Task: give the experimental result for Na10SnP2S12 (for Na).
Answer: activation energy of ionic conduction 356 meV